Reported measurements

- TiC (100 g load, random crystal orientation, 298 K): Knoop hardness (measured) 2470 kgf/mm²
- ZrB2 (hexagonal): Knoop hardness (measured) 2300 kgf/mm²
- AlSb: Knoop hardness (measured) 304 kgf/mm²
- TaB (orthorhombic): Knoop hardness (measured) 3100 kgf/mm²